Reported measurements

compound	static permittivity (lab-measured)
CsCl (Pm-3m, CsCl type)	6.95
BaTi0.45Ni0.275W0.275O3 (ceramic, at microwave frequency)	21.6
BeO (ceramic, at 1 MHz, 99.5% purity, 773 K)	7
LiNbO3 (clamped, congruent, undoped, along a, 298 K)	62
SiO2 (high purity, at 3.0 GHz, 298 K)	3.84
CaTa2O6 (ceramic, sintered at 1600 C)	21.2
BaTiO3 (unclamped, 100 kHz, in the basal plane, 298 K)	3600
YAlO3 (at 10 GHz, 77 K)	16
Al2SiO5 (Pnnm, andalusite)	8.28
Al2O3 (hexagonal)	9.4
Ca4La2Ti5O17 (ceramic, at 3.3 GHz)	73
ZnS (clamped, at 10 kHz, along a, 298 K)	8.32
LiNbO3 (along 36° rotated Y)	38.6
Ba4Nd8.3333EuTi18O54 (ceramic, at microwave frequency)	82.6
LaAlO3 (rhombohedral, microwave, average over twins, 77 K)	23.4
CuCl (cubic, approximate, free (constant stress))	7.5
SiO2 (quartz, along y)	4.58
Sr1.86Ca0.14NaNb5O15 (ceramic, tungsten bronze, at 1 MHz, conventionally furnace sintered, 298 K)	1312
CoNb2O6 (component 11, at 5-500 kHz, 298 K)	18.4
Sr3MgTa2O9 (ceramic, perovskite, at 7 GHz)	22
Bi2WO6 (eps11, mono-domain, X axis = b, along b, 298 K)	100
I2 (5x10^4-10^7 Hz, along b, 298 K)	3
Se (amorphous, at 3 GHz, 298 K)	6
CaSO4(H2O)2 (gypsum, at radio frequency, along c)	5.4